Measured properties

Experiment gives LaNi3.55Co0.75Mn0.4Al0.3 a unit cell of a = 5.064 Å.